Values from experiment

compound & method & heat capacity [J/(mol K)] \\
\hline
W (at about 50 C, 323 K) & experiment & 26.2 \\
Be2C (Fm-3m, CaF2 type) & experiment & 41.97 \\